For LiB3O5, the band gap is about 7.78 eV.

NiB is a metal (Eg = 0 eV).